- GaN (film, unintentionally doped n-type, MBE-grown without surfactant, Hall): electron mobility (measured) 6 cm²/(V s)
- SiC (P63mc, film, 1e+16 carriers per cm³, 6H, n-type epitaxial layer, in the basal plane, Hall, 300 K): electron mobility (measured) 370 cm²/(V s)
- InP (film, 8.8e+13 carriers per cm³, vapour-phase epitaxy, 77 K): electron mobility (measured) 121050 cm²/(V s)
- ZnO (P63mc, wurtzite, in the basal plane, Hall, 300 K): electron mobility (measured) 150 cm²/(V s)
- ZnO (Sc-doped, hydrothermally grown): electron mobility (measured) 121 cm²/(V s)
- ZnO (P63mc, film, wurtzite, n-type, undoped, MOCVD film annealed in N2): electron mobility (measured) 85.2 cm²/(V s)
- CuInSe2 (I-42d, chalcopyrite): electron mobility (measured) 900 cm²/(V s)
- Ga2O3 (film, 1e+15 carriers per cm³, β, Si-doped, HVPE-grown): electron mobility (measured) 149 cm²/(V s)
- InSb (low-field): electron mobility (measured) 77000 cm²/(V s)
- GaAs (film, unintentionally doped MBE layer, donors 1.5e14 and acceptors 2.4e13 per cm3, Hall, 77 K): electron mobility (measured) 160000 cm²/(V s)
- SiC (α, 300 K): electron mobility (measured) 400 cm²/(V s)
- Ba7.93Ga17.13Si28.72 (1.1e+21 carriers per cm³, type I clathrate, 298 K): electron mobility (measured) 7.32 cm²/(V s)
- C (Fd-3m, film, 1.5e+12 carriers per cm³, diamond, n-type after second deuteration, B-doped 3e19 cm-3, [D]/[B]=1-3, Hall): electron mobility (measured) 150 cm²/(V s)
- SnO2 (film, 6.5e+12 carriers per cm³, pulsed laser deposited at 15 Pa oxygen): electron mobility (measured) 120 cm²/(V s)
- ZnSe (300 K): electron mobility (measured) 570 cm²/(V s)
- GaSb (pure material, approximate guide value, 300 K): electron mobility (measured) 4000 cm²/(V s)
- Cr0.015Pb0.985Te0.75Se0.25 (n-type, 1.5 at.% Cr-doped, approximate value, Hall, 298 K): electron mobility (measured) 1120 cm²/(V s)
- ZnO (4.1e+18 carriers per cm³, B-doped, n-type, Hall, 298 K): electron mobility (measured) 5.9 cm²/(V s)
- GaAs (intrinsic, 300 K): electron mobility (measured) 8800 cm²/(V s)
- GaAs (film, high-purity epitaxial, before conducting inhomogeneities introduced, Hall, 77 K): electron mobility (measured) 150000 cm²/(V s)
- GaP (film, 4e+16 carriers per cm³, n-type, LPE layer, undoped, O contamination avoided, Hall, 300 K): electron mobility (measured) 148 cm²/(V s)
- VO2 (semiconducting phase, n-type): electron mobility (measured) 0.5 cm²/(V s)
- Cd3As2 (tetragonal, n-type, pulled crystal, Hall, 77 K): electron mobility (measured) 47300 cm²/(V s)
- GaAs (weak doping, weak field, Hall, 300 K): electron mobility (measured) 9400 cm²/(V s)
- GaN (P63mc, film, wurtzite, n-type, 3 um film on c-plane sapphire, AlN buffer, in the basal plane, Hall, 300 K): electron mobility (measured) 325 cm²/(V s)
- GaP (F-43m, 1e+19 carriers per cm³, zincblende, approximate, doping about 1e19 cm-3, 300 K): electron mobility (measured) 95 cm²/(V s)
- YB6 (ceramic, hot-pressed, zero porosity, single-band model, Hall, 298 K): electron mobility (measured) 11.4 cm²/(V s)
- GaP (F-43m, zincblende, approximate, doping below 1e15 cm-3, 77 K): electron mobility (measured) 2800 cm²/(V s)
- CdSe (near-intrinsic impurity level, 500 K): electron mobility (measured) 350 cm²/(V s)
- Ga2O3 (film, 1.7e+20 carriers per cm³, β, Si-doped, pulsed laser deposited film): electron mobility (measured) 26.5 cm²/(V s)
- Si (approximate, 300 K): electron mobility (measured) 1500 cm²/(V s)
- SiC (R3m, 15R, n-type, N donors 6e16 cm-3, 298 K): electron mobility (measured) 500 cm²/(V s)